Reported measurements

- Co2TiSn (Fm-3m, L2_1): Curie temperature (experimental) 359 K
- Ga0.92Mn0.08As (highest value reached, hole-mediated, high hole concentration): Curie temperature (experimental) 180 K